Measured properties

GaAs (donor, As site, for S) by measurement -> defect level below the conduction band 5.87 meV
Si (donor, valley-orbit split 1s(E) state, not ground state, for Sb) by measurement -> defect level below the conduction band 30.6 meV
Ga2O3 (film, (001) face, β, donor, activation energy from n ~ exp(-Ea/kT), Si 9.6e17 cm-3, (001) homoepitaxial film, for Si) by measurement -> defect level below the conduction band 20.3 meV
SiC (6H, donor, approximate activation energy, for N) by measurement -> defect level below the conduction band 85 meV
Si (donor, excited state 1s(T2), for P) by measurement -> defect level below the conduction band 33.9 meV
Si (for Li) by measurement -> defect level below the conduction band 31 meV
Si (donor, for As) by measurement -> defect level below the conduction band 53.76 meV
GaP (donor, Ga site, for Ge, 2 K) by measurement -> defect level below the conduction band 204 meV
GaAs (donor, for Se) by measurement -> defect level below the conduction band 5.808 meV
GaP (donor, P site, optical ionization, for S) by measurement -> defect level below the conduction band 107.1 meV
ZnO (donor, for H) by measurement -> defect level below the conduction band 46 meV
SiC (cubic, donor, C site, for N) by measurement -> defect level below the conduction band 54 meV
SiC (P63mc, 6H, donor, deeper sites, for N) by measurement -> defect level below the conduction band 125 meV
Si (donor, 1s(T2) excited state, for As) by measurement -> defect level below the conduction band 32.5 meV
Ga2O3 (film, 3.2e+15 carriers per cm³, β, donor, thermal activation energy, falls with doping, for Si) by measurement -> defect level below the conduction band 44.7 meV
GaAs (donor, isolated, approximate, for Si) by measurement -> defect level below the conduction band 6 meV